Values from experiment

Task: give the experimental result for Nb2O5 (I4122, P, 298 K).
Answer: unit cell a = 3.876 Å, c = 25.43 Å

Q: What unit cell has been measured for BiSCl (SbSI type)?
A: a = 7.7 Å, b = 4 Å.

Q: What unit cell has been measured for Cs2NaLuBr6 (Fm-3m, elpasolite (cubic K2NaAlF6 type))?
A: a = 11.233 Å.

Task: give the experimental result for NaSi7O13(OH)3(H2O)3 (magadiite, tetragonal cell, symmetry uncertain).
Answer: unit cell a = 12.62 Å, c = 15.573 Å

Task: give the experimental result for WCoSi (P63/mmc, MgZn2 type).
Answer: unit cell a = 4.734 Å, c = 7.722 Å

Task: give the experimental result for MoBe2 (P63/mmc, MgZn2 type (C14)).
Answer: unit cell a = 4.43 Å, c = 7.28 Å

Q: What unit cell has been measured for Ca3Si2O7 (monoclinic)?
A: a = 10.557 Å, b = 8.885 Å, c = 7.858 Å.

Q: What unit cell has been measured for SrNi0.33Nb0.67O3 (perovskite, cubic or pseudocubic cell)?
A: a = 3.99 Å.